By experiment, one obtains for K4Ca(Si2O5)3 (at 589 nm, greatest principal value) a refractive index of 1.5.
Measurements on ZnSe (wavelength not stated; range 0.6-20 um) yield a refractive index of 2.5.
By experiment, one obtains for AgI (at 589 nm, hexagonal, in the basal plane, 298 K) a refractive index of 2.2.
Measurements on SrAl3(PO4)2(OH)5(H2O) (at 589 nm, goyazite, along c) yield a refractive index of 1.6.
Measurements on HgCl2 (at 589 nm, orthorhombic, single value listed) yield a refractive index of 1.9.
Measurements on SrSO4 (at 486 nm, celestine, greatest principal value, 293 K) yield a refractive index of 1.6.
By experiment, one obtains for ZnS (polycrystal, at 12000 nm, Cleartran grade, 293 K) a refractive index of 2.2.
Measurements on CaSO4 (Cmcm, at 589 nm, anhydrite, least principal value) yield a refractive index of 1.6.
By experiment, one obtains for CaWO4 (tetragonal, anisotropic) a refractive index of 1.9.
Measurements on Gd(Ag(CN)2)3(H2O)3 (at 589 nm, least principal value) yield a refractive index of 1.7.
By experiment, one obtains for Nd2O3 (film, at 500 nm, substrate at 260 C) a refractive index of 2.
By experiment, one obtains for ZnTe (at 840 nm, 298 K) a refractive index of 2.8.
Measurements on Co (at 10600 nm, 298 K) yield a refractive index of 7.7.
Measurements on (NH4)2TeCl6 (Fm-3m, at 589 nm, K2PtCl6 type) yield a refractive index of 1.9.
Measurements on Na3AlF6 (film, at 193 nm, cryolite) yield a refractive index of 1.4.
By experiment, one obtains for ZnGeP2 (at 12000 nm, in the basal plane, 300 K) a refractive index of 3.1.